In the laboratory, FeAsO4(H2O)2 (at 589 nm, scorodite, natural crystal, Durango, Mexico, least principal value) shows a refractive index of 1.784. According to lab measurements, MgAl(SO4)2F(H2O)14 (at 589 nm, svyazhinite, middle principal value) has a refractive index of 1.439. In the laboratory, CaLiAl2(Si2BeAl)O10(OH)2 (at 589 nm, bityite, greatest principal value) shows a refractive index of 1.66. According to lab measurements, Ca3Mg3(UO2)2(CO3)6(OH)4(H2O)18 (at 589 nm, rabbittite, middle principal value) has a refractive index of 1.508. In the laboratory, Be3Al2Si6O18 (at 589 nm, beryl, aquamarine variety, in the basal plane) shows a refractive index of 1.58. In the laboratory, ZnO (experimental value compared with calculation at 2.4 eV) shows a refractive index of 2. In the laboratory, Ir3Si5 (film, at 193.7 nm, polycrystalline film) shows a refractive index of 1.676. In the laboratory, TaSi2 (P6222, at 619.9 nm, C40, in the basal plane) shows a refractive index of 3.718. According to lab measurements, FeAsO4(H2O)3.5 (at 589 nm, kankite) has a refractive index of 1.666. According to lab measurements, Al2O3 (film, at 600 nm, substrate at 300 C or 40 C) has a refractive index of 1.62. In the laboratory, Mn7(AsO4)2(OH)8 (P21/c, at 540 nm, allactite, greatest principal value) shows a refractive index of 1.7841. According to lab measurements, SiO2 (amorphous, film, thermal oxide) has a refractive index of 1.46. According to lab measurements, InN (3e+20 carriers per cm³, at 1000 nm, wurtzite, heavily doped, 300 K) has a refractive index of 2.56. In the laboratory, GaN (at 1550 nm) shows a refractive index of 2.32. According to lab measurements, CsBF4 (Pnma, at 589 nm, barite type, single value) has a refractive index of 1.36. According to lab measurements, CsErF4 (at 589 nm, Np' of crystal grains, may not be principal index, least principal value) has a refractive index of 1.442. According to lab measurements, CdO (at 589 nm) has a refractive index of 2.49. In the laboratory, Y2SiO5 (monoclinic, least principal value) shows a refractive index of 1.772. In the laboratory, Ca(PO3)2 (at 589 nm, middle principal value) shows a refractive index of 1.591. In the laboratory, NaBF4 (Cmcm, at 589 nm, orthorhombic, greatest principal value) shows a refractive index of 1.3068. According to lab measurements, ZnTe (at 690 nm) has a refractive index of 2.93. According to lab measurements, Sb2S3 (stibnite, absorbing crystal, along c) has a refractive index of 5.12. According to lab measurements, Na1.24Ca2.76Al5.07Si6.93O24.69Cl0.31 (at 600 nm, scapolite, natural mineral, along c) has a refractive index of 1.5512. In the laboratory, Si (infrared window data) shows a refractive index of 3.49.